Reported measurements

ErSi1.66 (P6/mmm, AlB2 type) | measured | unit cell a = 3.8 Å, c = 4.09 Å
AgAlP2Se6 (monoclinic) | measured | unit cell a = 6.35 Å, b = 11.01 Å, c = 13.59 Å
MnFe2O4 (Fd-3m, film, spinel, epitaxial on MgO, alternating-target laser ablation, inversion 35%) | measured | unit cell a = 8.51 Å
ZnS (F-43m, sphalerite 3C, cubic cell) | measured | unit cell a = 5.4 Å
La0.7Sr0.3MnO3 (film, pseudocubic, out-of-plane, 1150 A film strained on (100) LaAlO3) | measured | unit cell c = 3.91 Å
URu2Si2 (body-centred tetragonal) | measured | unit cell a = 4.12 Å, c = 9.58 Å
AuPb2 (I4/mcm, C16) | measured | unit cell a = 7.34 Å, c = 5.66 Å
GeSe (Fm-3m, high-temperature cubic B1) | measured | unit cell a = 5.73 Å
Sr0.2Ba0.8TiO3 (film, out-of-plane, from (004) line, film on (001) LaAlO3, 298 K) | measured | unit cell a = 3.97 Å
K(Al2(PO4)2(OH)(H2O))(H2O) (tinsleyite) | measured | unit cell a = 9.5 Å, b = 9.5 Å, c = 9.54 Å
InNd3N (Pm-3m, cubic antiperovskite) | measured | unit cell a = 4.95 Å
ScB2 (P6/mmm, AlB2 type) | measured | unit cell a = 3.15 Å, c = 3.52 Å
W2B5 (P63/mmc, D8h) | measured | unit cell a = 2.99 Å, c = 13.9 Å
Ti2AlC (P63/mmc, Cr2AlC type) | measured | unit cell a = 3.04 Å
K4Sn3Se8 (orthorhombic) | measured | unit cell c = 8.19 Å
WCl6 (hexagonal axes) | measured | unit cell a = 6.09 Å, c = 16.68 Å